Experimental results

NiO (onset of absorption) | experimental | optical gap 3.1 eV
TiO2 (film, 1.5e+21 carriers per cm³, Nb-doped, degenerate n-type) | experimental | optical gap 3.3 eV
SiO2 (α-quartz, o-ray, in the basal plane) | experimental | optical gap 8.4 eV
GeTe (amorphous, photon energy where absorption coefficient is 100 cm-1, optical absorption, 300 K) | experimental | optical gap 0.5 eV
AgBiS2 (cubic distorted rocksalt, bulk) | experimental | optical gap 0.9 eV
TiO2 (P42/mnm, film, rutile, hydrothermal nanorod array on FTO glass, rods about 70 nm diameter, UV-visible absorption) | experimental | optical gap 3.03 eV
ZnO (film, ALD at 125 °C, Tauc plot) | experimental | optical gap 3.26 eV
CdS (film, as-deposited sputtered film, absorption edge near 512 nm, optical transmittance, 298 K) | experimental | optical gap 2.42 eV
ZnO (P63mc, film, wurtzite, direct, spin-coated sol-gel film annealed at 400 C, Tauc plot) | experimental | optical gap 3.16 eV
ZnO (film, zincite, direct, n-type, electrodeposited, optical transmission, 298 K) | experimental | optical gap 3.4 eV
Zn0.91Co0.09O (film, direct, nominal 9% Co doping, UV-Vis Tauc plot) | experimental | optical gap 3.11 eV
Si (amorphous, film, hydrogenated a-Si:H, approximate, Tauc plot) | experimental | optical gap 1.7 eV
TiO2 (P42/mnm, rutile, optical, in the basal plane, 1.6 K) | experimental | optical gap 3.03 eV
K0.3MoO3 (charge density wave state, full gap 2Delta, optical conductivity) | experimental | optical gap 0.12 eV
ZnTe (F-43m, film, zinc blende, nanocrystalline, evaporated, spectral transmission) | experimental | optical gap 2.26 eV
Na0.76K0.04Ba0.2Nb0.8Ti0.2O3 (ceramic, direct-gap Tauc plot, UV-visible Tauc plot) | experimental | optical gap 3.39 eV
CdAs2 (tetragonal, E perpendicular to c, n-type, optical absorption, in the basal plane, 297 K) | experimental | optical gap 1.04 eV
InSb (amorphous, approximate absorption edge, optical absorption) | experimental | optical gap 0.4 eV
Sn0.94Tb0.06O2 (film, nominal 6 mol% Tb doping, spray pyrolysis, 56 nm grains) | experimental | optical gap 3.36 eV
Si (amorphous, film, hydrogenated a-Si:H, PECVD, about 1 um thick, Tauc plot) | experimental | optical gap 1.75 eV
SrCuO2 (charge-transfer gap) | experimental | optical gap 1.8 eV
CdS (film, cubic (zincblende), chemical bath deposited on glass, annealed in H2+N2 at 250 C, optical transmission and reflection, 298 K) | experimental | optical gap 2.39 eV
Ba0.7Sr0.3TiO3 (film, perovskite, direct allowed, [001]-oriented epitaxial film on MgO, transmission) | experimental | optical gap 3.57 eV
Ba0.7Sr0.3TiO3 (film, direct allowed, mean grain size 8.8 nm, Tauc plot) | experimental | optical gap 4.2 eV